Measured properties

According to lab measurements, Y(Mn0.4Fe0.6)12 (I4/mmm, 8f site, average over Mn and Fe, for Mn/Fe, 78 K) has an ordered moment of 0.6 μB.
In the laboratory, TbCo4B (1a site, for Tb, 15 K) shows an ordered moment of 7 μB.